Measured properties

compound, source, formation enthalpy [kJ/mol]
Co3O4 (298 K), measured, -888
"BaCeO3 (powder, perovskite, 298 K)", measured, -1690
CuCl2, measured, -219
MgCl2(H2O)6 (298 K), measured, -2500
MgAs4 (298 K), measured, -126
"V2O3 (rhombohedral, 298 K)", measured, -1220
POCl3 (298 K), measured, -629
"K2O (Fm-3m, C1, 298 K)", measured, -362
Ca3P2O8 (298 K), measured, -4120
CsCl (298 K), measured, -443
IrO2, measured, -250
"TiC (Fm-3m, B1, 298 K)", measured, -180
CaS (298 K), measured, -476
AlN, measured, -322
"H3OUF6 (derived from measured decomposition enthalpy with auxiliary data, 298.15 K)", measured, -2640
"Yb2(SeO3)3(H2O)8 (amorphous, amorphous precipitate, 298 K)", measured, -5120
KN3 (298 K), measured, -1.4
"Mg3Si4O10(OH)2 (talc, synthetic sample, 298 K)", measured, -5900
LiF (298 K), measured, -612
"Al2O3 (film, rhombohedral, 298 K)", measured, -1670
"Ag2S (P21/c, acanthite, 298 K)", measured, -33
LiCl (298 K), measured, -406
AgI (298 K), measured, -62
Hg2Cl2 (298 K), measured, -266